Researchers measured InSb (split-off) and found that its hole mass is 0.1 m_e.
When GaAs (density-of-states, as used for carrier concentration) is measured, the hole mass is 0.48 m_e.